Measured properties

| composition | work function [eV], experimental |
|---|---|
| Ta (Richardson value, extrapolated to 0 K) | 4.19 |
| Ca24Al28O64 (I-43d, C12A7 electride, cubic, electride, fully electron-doped) | 2.4 |
| TiO2 (approximate) | 4.6 |
| Cr (thermionic) | 4.5 |
| Zr | 4 |
| Pd (Richardson value) | 4.99 |
| Rh | 5.05 |
| UB4 (298 K) | 3.38 |
| AgBr (film, film on Ag, Fermi level assumed aligned with Ag substrate) | 5.3 |
| In | 4.02 |
| Mo ((110) face, bcc) | 4.95 |
| K (mean of literature values) | 2.25 |
| Rb (bcc) | 2.16 |
| LaB6 ((100) face, activated above 1800 K, 300 K) | 2.6 |
| Hf (commercially pure, 0.2-3% Zr) | 3.9 |
| Cu (approximate) | 4.34 |